Reported measurements

Nb (240 K) by measurement -> density 8.5655 g/cm³
YbBe13 by measurement -> density 3.651 g/cm³